{"formula": "K2SeO4 (Pnma, phase II, orthorhombic Pnam)", "source": "measured", "density [g/cm³]": 3.032}